Laboratory data

| compound | unit cell, measured |
|---|---|
| SrH2 | a = 6.377 Å, b = 7.358 Å, c = 3.883 Å |
| HfSi2 (ZrSi2 type) | a = 3.677 Å, b = 14.55 Å, c = 3.649 Å |
| Na6CaZrSi6O18 (R-3m, zirsinalite, doubled c also reported) | c = 13.11 Å |
| YS2 (tetragonal) | a = 7.71 Å, c = 7.89 Å |
| La0.8Sr0.2CrO3 (powder, rhombohedral LaCoO3 type, hexagonal axes) | a = 5.501 Å, c = 13.35 Å |
| BaNb7O9 (P4/mmm) | a = 4.195 Å, c = 12.426 Å |
| In4(P2S6)3 (rhombohedral, high-temperature, hexagonal setting) | a = 6.1 Å, c = 19.54 Å |
| Ca(N3)2(H2O)1.5 | a = 11.59 Å, b = 6.14 Å, c = 7.83 Å |
| GdInAu (P-62m, powder, Fe2P type) | c = 3.991 Å |
| ErCs(PO3)4 (type IV) | a = 10.215 Å, b = 8.833 Å, c = 11.136 Å |
| VB2 (P6/mmm, AlB2 type) | a = 3.001 Å, c = 3.061 Å |
| ZnIn2S4 (polytype XXIV_b) | c = 296.16 Å |